Reported measurements

compound, source, Debye temperature [K]
CaWO4, experimental, 355
"Cd (fit of Debye model to heat capacity, calorimetric)", experimental, 168
"C8Cs (from low-temperature T^3 term, calorimetric)", experimental, 342
"PbTe (Fm-3m, powder, rock-salt, from thermal expansion V(T) fit, diffraction)", experimental, 135
NbC0.828 (calorimetric), experimental, 521
"Hg0.968Cd0.032Te (Hg ions only, from mean square displacements, diffraction)", experimental, 75
"Nb0.952Mo0.048 (Im-3m, bcc)", experimental, 247
"BiOBr (P4/nmm, matlockite (PbFCl type))", experimental, 168
"CdTe (β, 80 K)", experimental, 200
Cd, experimental, 158
"Rb (low temperature, calorimetric)", experimental, 59
"AgCl (Fm-3m, NaCl type, calorimetric)", experimental, 161
"Ti (P63/mmc, hcp, from specific heat between θ/2 and θ, calorimetric)", experimental, 360
"NaI (Fm-3m, NaCl type, diffraction, 298 K)", experimental, 144
"Co (from specific heat at half the Dulong-Petit value, calorimetric)", experimental, 385
"Ce0.1Co4Sb12 (filled skutterudite, nominal filling, 4.7% void occupancy found, diffraction)", experimental, 267